PuC (50-100 g load) by measurement -> microindentation hardness 900 kgf/mm²
ZnSnAs2 (I-42d, chalcopyrite) by measurement -> microindentation hardness 455 kgf/mm²
TiSi2 (load 50 g) by measurement -> microindentation hardness 892 kgf/mm²
ZrC (NaCl type, 50-200 g load) by measurement -> microindentation hardness 2600 kgf/mm²
Mo (film, deposited at 990 °C) by measurement -> microindentation hardness 191 kgf/mm²
AlAs (F-43m, sphalerite, 50 g load) by measurement -> microindentation hardness 500 kgf/mm²
W2B5 (50 g load, 293 K) by measurement -> microindentation hardness 2700 kgf/mm²
CrB2 (load 50 g) by measurement -> microindentation hardness 2100 kgf/mm²
HfSi2 (load 50 g) by measurement -> microindentation hardness 930 kgf/mm²
VC0.49 (hexagonal, load 50 g) by measurement -> microindentation hardness 2020 kgf/mm²
Zr0.5Nb0.5C (before irradiation) by measurement -> microindentation hardness 1600 kgf/mm²
InSb ((111) face, 3e+16 carriers per cm³, n-type, 50 g load, mechanically polished) by measurement -> microindentation hardness 233 kgf/mm²